Experimental results

GaAs (acceptor, for Sn, 5 K) | experimental | defect level above the valence band 170.5 meV
SiC (6H, acceptor, h site, thermal activation energy, tentative assignment, for Al, 150 to 320 K) | experimental | defect level above the valence band 225 meV
CdTe (acceptor, Te site, (0/-), for Sb) | experimental | defect level above the valence band 103 meV
GaAs (acceptor on As site, for C) | experimental | defect level above the valence band 26 meV
InSb (deep acceptor, ground state, zero-field intercept, for Au) | experimental | defect level above the valence band 42.5 meV
Al0.3Ga0.7As (acceptor, for C) | experimental | defect level above the valence band 25 meV
GaAs (acceptor, ground state 1S3/2, low temperature, epitaxial layers, for Sn) | experimental | defect level above the valence band 171 meV
CdTe (acceptor, for Li) | experimental | defect level above the valence band 57.8 meV
Si (acceptor, optical ionization energy, for In) | experimental | defect level above the valence band 156 meV
GaN (acceptor, Ga site, approximate, for Mg) | experimental | defect level above the valence band 225 meV
CdTe (acceptor complex, binding energy, for Cd vacancy-Cl donor pair (A-center)) | experimental | defect level above the valence band 125 meV
GaAs (acceptor, As site, approximate, for Ge) | experimental | defect level above the valence band 40 meV
GaN (film, acceptor, approximate, Mg+P co-implanted, for Mg) | experimental | defect level above the valence band 170 meV
InAs (acceptor, for Cd) | experimental | defect level above the valence band 20 meV
GaN (acceptor activation energy, for Be) | experimental | defect level above the valence band 150 meV
Ge (Cu0 level, for Cu, 20 to 300 K) | experimental | defect level above the valence band 43.25 meV
ZnSe (acceptor, approximate, LPE grown, for N) | experimental | defect level above the valence band 90 meV
ZnSe (acceptor, N on Se site, for N) | experimental | defect level above the valence band 110 meV
SiC (P63mc, 6H, acceptor, k1 site, for B) | experimental | defect level above the valence band 400 meV
SiC (F-43m, 3C, acceptor, for Al) | experimental | defect level above the valence band 269 meV
GaAs (acceptor, 1S ground state, for Cd) | experimental | defect level above the valence band 34.7 meV
GaAs (acceptor, ground state 1S3/2, low temperature, epitaxial layers, for Ge) | experimental | defect level above the valence band 40.4 meV
InSb (acceptor, In site, thermal activation energy, for Mn) | experimental | defect level above the valence band 9.5 meV
GaAs (acceptor, shallowest reported, for C, 300 K) | experimental | defect level above the valence band 28 meV
GaN (P63mc, film, wurtzite, acceptor, optical ionization energy, for Mg) | experimental | defect level above the valence band 221 meV
GaP (acceptor, Ga site, for Be, 2 K) | experimental | defect level above the valence band 56.6 meV
GaAs (acceptor, on Ga site, for Mg) | experimental | defect level above the valence band 28 meV
CuInSe2 (film, p-type film, for Se vacancy) | experimental | defect level above the valence band 88 meV
InSb (acceptor, Ag0, weakly bound hole, for Ag, 4.5 K) | experimental | defect level above the valence band 29.8 meV
GaN (acceptor, optical ionization energy, for Be) | experimental | defect level above the valence band 150 meV
SiC (3C, deep acceptor, C site, for B) | experimental | defect level above the valence band 735 meV
C (diamond, acceptor, natural type IIb, for B) | experimental | defect level above the valence band 368 meV